Reported measurements

formula & method & shear modulus [GPa] \\
\hline
KCl (500 K) & experiment & 8.4 \\
Pb (Fm-3m, polycrystal, fcc) & experiment & 8.6 \\
VN (Fm-3m, NaCl type) & experiment & 142 \\
Cu (fcc) & experiment & 45 \\
SiO2 (amorphous, fused silica) & experiment & 31 \\
Ni75Al19Nb6 (isotropic average from single-crystal elastic moduli) & experiment & 89 \\
Ni (annealed) & experiment & 77 \\
CaMg(CO3)2 (R-3, dolomite) & experiment & 50 \\
Ag (sqrt(C44(C11-C12)/2) from single-crystal constants, 300 K) & experiment & 26 \\
Pt (Fm-3m, fcc) & experiment & 62 \\
H2O (ice) & experiment & 3.5 \\
CaCO3 (R-3c, calcite, Hill average of single-crystal stiffnesses, 298 K) & experiment & 32 \\